CuIn2Se3.5 is a semiconductor with a band gap of around 1.22 eV. Mo4Ru2Se8 has a 1.3 eV band gap.